Values from experiment

formula & method & activation energy of diffusion [kJ/mol] \\
\hline
Ni (polycrystal, for Ni) & experiment & 267.1 \\
Cr0.344Ni0.656 (polycrystal, for Cr, 1223 to 1473 K) & experiment & 288 \\
Ti3Ga (interdiffusion, for Ga) & experiment & 183.4 \\
Ta (for N, 1073 to 1573 K) & experiment & 171.24 \\
Ni (for Ni) & experiment & 276 \\
InAs (for Au, 900 to 1200 K) & experiment & 62.8 \\
Nb (Im-3m, bcc, for Nb, 1354 to 2690 K) & experiment & 395.6 \\
Fe0.81V0.19 (polycrystal, for V, 1273 to 1723 K) & experiment & 234 \\
Cu0.9Zn0.1 (α, chemical interdiffusion coefficient, for Zn) & experiment & 165.4 \\
MgO (approximate value, for O) & experiment & 370 \\
Mo (bcc, for Mo) & experiment & 437.5 \\
Fe (α, low hydrogen concentration, for H) & experiment & 3.4 \\
Y3Al5O12 (for O, 1373 to 1658 K) & experiment & 304.1 \\
Ni50.6Al49.4 (Pm-3m, B2, for In) & experiment & 336 \\
W (bcc, for W) & experiment & 586 \\
Al2O3 (R-3c, polycrystal, α, for Al, 1943 to 2178 K) & experiment & 477 \\